Laboratory data

K2CrOH(CrO4)2 (P21/m, shortest K-O distance, K(2)-O(1), for K-O) by measurement -> bond length 2.716 Å
K2TeBr6 (for Te-Br) by measurement -> bond length 2.694 Å
W (for W-W) by measurement -> bond length 2.735 Å
Cu5FeS4 (bornite, shortest of several, for Fe-S) by measurement -> bond length 2.2 Å
FeI2 (CdX2 type, for Fe-I) by measurement -> bond length 2.88 Å
CuFe(SO4)2(OH)(H2O)4 (guildite, mean of four short bonds, for Cu-O) by measurement -> bond length 1.985 Å
Hg (A10, for Hg-Hg) by measurement -> bond length 2.999 Å
Mg3Al2(SiO4)3 (pyrope, for Al-O) by measurement -> bond length 1.887 Å
Be (Im-3m, β (bcc), phase stable above 1523 K, for Be-Be) by measurement -> bond length 2.21 Å
BaO2 (I4/mmm, calcium carbide type, for O-O) by measurement -> bond length 1.49 Å
Pu5Ir3 (I4/mcm, W5Si3 type, approximately stoichiometric, for Pu-Pu) by measurement -> bond length 2.86 Å
Cs2MnCl4(H2O)2 (mean of 8 Cl, for Cs-Cl) by measurement -> bond length 3.54 Å
Zr (P63/mmc, α, hcp, for Zr-Zr, 298 K) by measurement -> bond length 3.174 Å
NH4SbFPO4(H2O) (for Sb-F) by measurement -> bond length 1.934 Å
CsSr(N3)3 (C2/c, within azide ion, for N-N) by measurement -> bond length 1.18 Å
Mn3GaC (polycrystal, cubic antiperovskite, antiferromagnetic state, for Mn-Mn, 80 K) by measurement -> bond length 2.748 Å